[experimental] Fe3O4 (Fd-3m, magnetite, tetrahedral site, for Fe-O): bond length = 1.9 Å